[experimental] Si (at 475 nm): refractive index = 4.33
[experimental] Ca2BeSi2O7 (P-421m, at 589 nm, gugiaite, along c): refractive index = 1.672
[experimental] CdTe (at 5300 nm): refractive index = 2.71
[experimental] SiO2 (amorphous): refractive index = 1.46
[experimental] KNbO3 (at 632.8 nm, n1, middle principal value): refractive index = 2.2801
[experimental] AgGaS2 (along c): refractive index = 2.36
[experimental] (CdSO4)3(H2O)8 (red light, middle principal value): refractive index = 1.563
[experimental] Zn5(OH)6(CO3)2 (at 589 nm, hydrozincite, greatest principal value): refractive index = 1.74